- SmCo1.4Cu3.6 (annealed 1020 C, 10 min): Curie temperature (measured) 225 K
- Ni2MnGa (stoichiometric, approximate): Curie temperature (measured) 376 K
- Lu2V2O7 (Fd-3m, pyrochlore, nominal, oxygen content 7-x): Curie temperature (measured) 80 K
- ErAl1.70Ni0.30: Curie temperature (measured) 29 K
- La0.65Eu0.05Ba0.3MnO3 (R-3c, polycrystal, rhombohedral): Curie temperature (measured) 297 K
- Eu0.8Gd0.2S: Curie temperature (measured) 34 K
- La12Fe57.5As41 (Pmmn, approximate, from susceptibility rise at 0.5 T): Curie temperature (measured) 125 K
- CsMn0.5Ni0.5F3 (6H): Curie temperature (measured) 63 K
- CoCr2O4 (spinel): Curie temperature (measured) 96 K
- Eu3Fe5O12 (amorphous, ferrimagnetic): Curie temperature (measured) 62 K
- Pd0.99902Co0.00098: Curie temperature (measured) 0.79 K
- Fe17Gd2 (R-3m, Th2Zn17 type): Curie temperature (measured) 472 K
- Fe0.25Co0.75: Curie temperature (measured) 1143 K
- Pb3Fe2UO9 (cubic perovskite, ferrimagnetic): Curie temperature (measured) 315 K
- PuSb (Fm-3m, NaCl type, transition from another magnetically ordered phase that sets in near 90 K): Curie temperature (measured) 65 K
- GdRh2 (approximate): Curie temperature (measured) 72 K
- Ho0.25Dy0.75 (helix to ferromagnet): Curie temperature (measured) 50 K
- Y3Fe5O12 (Ia-3d, garnet, approximate value): Curie temperature (measured) 550 K
- TbFe10Si2 (I4/mmm, ThMn12 type): Curie temperature (measured) 585 K
- CoMn2O4 (spinel): Curie temperature (measured) 85 K
- RbFeCl3 (6H, approximate; metastable high-pressure phase): Curie temperature (measured) 109 K
- Gd2Co17: Curie temperature (measured) 1210 K
- La1.2Sr1.8Mn2O7 (film, 327 structure, laser-ablated c-axis oriented film, composition of target): Curie temperature (measured) 120 K
- BaFe12O19 (M-type): Curie temperature (measured) 723 K
- Fe0.691Pd0.309 (quenched): Curie temperature (measured) 613 K
- Cd0.5Ni0.5Fe2O4: Curie temperature (measured) 548 K
- Cd0.5Fe0.5Cr2S4: Curie temperature (measured) 140 K
- Cr3As2: Curie temperature (measured) 223 K
- Nd0.5Pb0.5MnO3: Curie temperature (measured) 180 K
- (Pd0.975Ag0.025)0.99Fe0.01: Curie temperature (measured) 25.3 K
- GdFe2 (amorphous): Curie temperature (measured) 500 K
- Au4V (I4/m, ordered Ni4Mo type, better stoichiometry and order): Curie temperature (measured) 67 K